FeNb2O6's band gap is about 2.08 eV.

GaFeO3 is a semiconductor whose band gap is around 2.7 eV.